Laboratory data

## Yb3Fe5O12 (garnet)
Measured results
Curie temperature: 549 K

## Fe7S8 (monoclinic)
Measured results
Curie temperature: 598 K

## Ho6Mn23 (crystalline compound)
Measured results
Curie temperature: 434 K

## RbNi0.67Mn0.33F3 (approximate)
Measured results
Curie temperature: 103 K

## CrTa3S6 (approximate)
Measured results
Curie temperature: 170 K

## MgRh1.5Fe0.5O4 (Fd-3m, polycrystal, spinel)
Measured results
Curie temperature: 75 K

## Rh2MnSb (tetragonally distorted Heusler)
Measured results
Curie temperature: 304 K

## CoAlFeO4
Measured results
Curie temperature: 420 K

## LiTbF4 (I41/a, scheelite)
Measured results
Curie temperature: 2.885 K

## BaFe12O19 (M-type hexaferrite)
Measured results
Curie temperature: 740 K

## Fe3O4 (Fd-3m, inverse spinel)
Measured results
Curie temperature: 847 K

## LiFeCo3TeO8 (spinel)
Measured results
Curie temperature: 162 K

## LaMnO3 (stoichiometric, weak ferromagnetism of antiferromagnet, coincides with Néel temperature)
Measured results
Curie temperature: 150 K

## Mg0.5Li0.5Fe2O3.5F0.5 (approximate)
Measured results
Curie temperature: 768 K

## Fe1.5Mn1.5Si
Measured results
Curie temperature: 157 K

## V(Cr(CN)6)0.86(H2O)2.8 (amorphous)
Measured results
Curie temperature: 315 K